Laboratory data

- CoCO3 (hexagonal): standard entropy (lab-measured) 89 J/(mol K)